- S4N4 (for S-N): bond length (experimental) 1.62 Å
- CaNiSi2O6 (clinopyroxene, mean of six, M1 site, for Ni-O): bond length (experimental) 2.07 Å
- Tl2Mo9S11 (R-3, shortest Mo-Mo, within Mo(2) triangle, for Mo-Mo): bond length (experimental) 2.658 Å
- Ba2YCu3O6.06 (P4/mmm, tetragonal, Cu(1)-O(1), chain copper site, for Cu-O, 298 K): bond length (experimental) 1.795 Å
- RuSe2 (Pa-3, pyrite type, for Ru-Se): bond length (experimental) 2.48 Å
- Ca12Al14O33 (I-43d, cubic, average over 7 neighbours, for Ca-O): bond length (experimental) 2.425 Å
- (NH4)2Pt(CN)4(H2O)2 (intra-chain Pt-Pt stacking distance, for Pt-Pt): bond length (experimental) 3.26 Å
- Al2SiO5 (P-1, kyanite, mean over SiO4 tetrahedron, Si2 site, for Si-O): bond length (experimental) 1.636 Å